- Nd0.5Ca0.5MnO3 (Pnma, powder, orthorhombic perovskite, for Mn-O, 298 K): bond length (experimental) 1.954 Å
- Co2SiO4 (Pnma, olivine, mean over the M2 octahedron, for Co-O): bond length (experimental) 2.142 Å